| composition | bulk modulus [GPa], experimental |
|---|---|
| Mg1.78Fe0.22SiO4 (Fd-3m, ringwoodite, adiabatic, hydrous with 0.93 wt% H2O) | 169 |
| V2AlC (MAX 211) | 201 |